Reported measurements

In by measurement -> work function 4.2 eV